Values from experiment

P (red phosphorus, type IV, prepared at 475 C for 17 h) was studied experimentally, and its density equals 2.3 g/cm³. Th(SO4)2(H2O)9 was studied experimentally, and its density equals 2.8 g/cm³. As measured, Ni3Se4 (wilkmanite) is found to have a density of 6.9 g/cm³. Na8KSi9O18(OH)9(H2O)19 (P21/c, megacyclite, calculated from unit cell) was studied experimentally, and its density equals 1.9 g/cm³. As measured, Cu5Si (γ, β-Mn type) is found to have a density of 7.9 g/cm³. As measured, HgI2 is found to have a density of 6.3 g/cm³. As measured, MgCa2Si2O7 (akermanite) is found to have a density of 2.9 g/cm³. As measured, TiB2 is found to have a density of 4.5 g/cm³. As measured, Pt0.826Rh0.174 (Pt-10 wt% Rh alloy, 298 K) is found to have a density of 20 g/cm³. CuY3SiSe7 (hexagonal, calculated from X-ray cell) was studied experimentally, and its density equals 5.6 g/cm³. As measured, Au0.941Cu0.059 (composition converted from percent taken as weight) is found to have a density of 19 g/cm³. As measured, Al2(PO4)(OH)3(H2O) (Pna21, senegalite, measured specific gravity) is found to have a density of 2.6 g/cm³.